Reported measurements

LiI by measurement -> Schottky defect formation energy 110 kJ/mol